Experiment gives FeNi3 (Fm-3m, disordered fcc, disordered) a Curie temperature of 833 K.
Experiments find that BiMnO3 (C2, polycrystal, monoclinic distorted perovskite) has a Curie temperature of 110 K.
Experiments find that NdN (Fm-3m, NaCl type, ferrimagnetic order uncertain) has a Curie temperature of 32 K.
Experiment gives Fe0.103Pd0.897 (hydrogen free) a Curie temperature of 246 K.
Experiment gives Co0.8Zn0.2Fe2O4 (Fd-3m, spinel) a Curie temperature of 662 K.
Experiments find that LaCoAsO has a Curie temperature of 66 K.
Experiments find that TmFeAl (P63/mmc, MgZn2 type) has a Curie temperature of 38 K.
Experiments find that Ni0.9Zn0.1Fe2O4 (polycrystal) has a Curie temperature of 798 K.